Values from experiment

ZnSO4 (Zn 3s, C 1s reference 285 eV, for Zn) | measured | core-level binding energy 141.1 eV
Sr (3d3/2, for Sr) | measured | core-level binding energy 135 eV
LiI (4s, for I) | measured | core-level binding energy 186.3 eV
CrF3 (α, Cr 2p3/2, C 1s reference at 284.8 eV, for Cr) | measured | core-level binding energy 580.1 eV
USbO5 (3d3/2, for Sb) | measured | core-level binding energy 540.2 eV
Ba (5p3/2, for Ba) | measured | core-level binding energy 15 eV
YBa2Cu3O7 (ceramic, 5p, deeper line of pair, oxygen content not exactly stated, for Ba) | measured | core-level binding energy 16 eV
Rb (2s, for Rb) | measured | core-level binding energy 2065 eV